VO (288 to 298 K) | measured | density 5.76 g/cm³
Se (amorphous, vitreous, from specific gravity) | measured | density 4.28 g/cm³
CaMg(CO3)2 (dolomite, 298 K) | measured | density 2.872 g/cm³
Ag2SO4 (α, 302.4 K) | measured | density 5.45 g/cm³
W (bc cubic, 293 K) | measured | density 19.3 g/cm³
Te (printed as specific gravity) | measured | density 6.24 g/cm³
Ti0.706V0.294 (Im-3m, β (bcc)) | measured | density 4.929 g/cm³
NH4MgAsO4(H2O)6 (288 K) | measured | density 1.932 g/cm³
CsMn4Cl9 (I41/a) | measured | density 3.22 g/cm³
BeAl2O4 (Pnma, alexandrite, Cr3+-doped laser crystal) | measured | density 3.69 g/cm³
Mg3Mn3B2O10 (P21/m, pinakiolite) | measured | density 3.88 g/cm³
BaTiO3 (ceramic) | measured | density 5.7 g/cm³
RuO2 | measured | density 6.97 g/cm³
Ge8Mn5.33Pd10.66 (Pnma, orthorhombic, X-ray density) | measured | density 9.29 g/cm³
BeNH4PO4(H2O) (tetragonal, 288 K) | measured | density 1.87 g/cm³
Zr41Ti14Cu12.5Ni10Be22.5 (amorphous) | measured | density 6.12 g/cm³